Laboratory data

compound & method & vacancy migration energy [eV] \\
\hline
Ag (Fm-3m, fcc, diffusion activation energy minus positron vacancy formation energy) & experiment & 0.6 \\
C (diamond) & experiment & 2.3 \\
Cu (Fm-3m, fcc) & experiment & 0.78 \\
Ge (irradiated p-type (Ga- or In-doped), in dark, stage I annealing tentatively assigned to singly positive vacancy, for Ge, 80 to 140 K) & experiment & 0.1 \\